Experimental results

When CaB2Si2O8 (at 589 nm, danburite, least principal value) is measured, the refractive index is 1.6.
When Pt (at 9540 nm, 298 K) is measured, the refractive index is 9.9.
Researchers measured K0.36(NH4)0.64Al(SO4)2(H2O)12 (at 527 nm, alum, relative to air, 287 to 290 K) and found that its refractive index is 1.5.
Researchers measured Si and found that its refractive index is 3.5.